[experimental] Cu (moderate temperatures, up to 400 F): heat capacity = 24 J/(mol K)
[experimental] V3B4 (298 K): heat capacity = 119 J/(mol K)
[experimental] Cs (298 K): heat capacity = 31 J/(mol K)
[experimental] Re (P63/mmc, hexagonal close-packed, 293 K): heat capacity = 25 J/(mol K)
[experimental] K (298 K): heat capacity = 29 J/(mol K)
[experimental] Pb (mean over 0-100 C, 273 to 373 K): heat capacity = 27 J/(mol K)
[experimental] NpO2 (298 K): heat capacity = 66 J/(mol K)
[experimental] Ca2Mg5Si8O22(OH)2 (C2/m, tremolite, 298 K): heat capacity = 655 J/(mol K)
[experimental] TiO (α, 298.15 K): heat capacity = 40 J/(mol K)
[experimental] BN (298 K): heat capacity = 20 J/(mol K)
[experimental] Na2CO3(H2O)10 (298 K): heat capacity = 536 J/(mol K)
[experimental] LaCl3(H2O)7 (298 K): heat capacity = 431 J/(mol K)
[experimental] As (298 K): heat capacity = 26 J/(mol K)
[experimental] Ir: heat capacity = 26 J/(mol K)
[experimental] PbSO4: heat capacity = 111 J/(mol K)
[experimental] Cu (mean over range, 273 to 373 K): heat capacity = 24 J/(mol K)
[experimental] LiH (298 K): heat capacity = 28 J/(mol K)
[experimental] C (diamond, natural, high purity, 300 K): heat capacity = 6.1 J/(mol K)
[experimental] Si3N4 (ceramic, commercial substrate, likely contains sintering aids, 298 K): heat capacity = 95 J/(mol K)
[experimental] S (given as Cv, 298 K): heat capacity = 23 J/(mol K)
[experimental] Ti (α, 298 K): heat capacity = 26 J/(mol K)
[experimental] S (from tabulated Cp(T) polynomial fit, 298 K): heat capacity = 23 J/(mol K)
[experimental] TlNO3 (298 K): heat capacity = 99 J/(mol K)
[experimental] CeO2 (ceramic, cubic, 300 K): heat capacity = 64 J/(mol K)
[experimental] CoF2 (298.15 K): heat capacity = 69 J/(mol K)
[experimental] SrBr2 (298 K): heat capacity = 80 J/(mol K)
[experimental] ZnSO4(H2O)1 (298 K): heat capacity = 154 J/(mol K)
[experimental] Al (A5L conductor grade, 293.15 K): heat capacity = 24 J/(mol K)
[experimental] FeSiO3 (298 K): heat capacity = 89 J/(mol K)
[experimental] Sc (300 K): heat capacity = 26 J/(mol K)
[experimental] CaCl2 (α, 298.15 K): heat capacity = 73 J/(mol K)
[experimental] CaF2 (298 K): heat capacity = 66 J/(mol K)